Measured properties

| composition | Curie temperature [K], lab-measured |
|---|---|
| MgFe2O4 (spinel, sintered at 1315 C) | 713 |
| Rb0.88Mn(Fe(CN)6)0.96(H2O)0.6 (LT phase, in 10 Oe field) | 12 |
| BaFe12O19 (M-type hexagonal ferrite, bulk) | 725 |
| CuCr2O4 (I-42d) | 133 |
| NdZn2 | 24 |
| Tb (helical antiferromagnet to ferromagnet) | 219 |
| GdNi5 (Haucke phase) | 33 |
| Gd0.94Mg0.06 | 233 |
| EuS | 16.5 |
| GdN (Fm-3m, B1 (NaCl)) | 60 |
| Gd2Fe15.5Cu1.5 (R-3m, polycrystal, Th2Zn17 type) | 460 |
| CrSBr (monolayer) | 146 |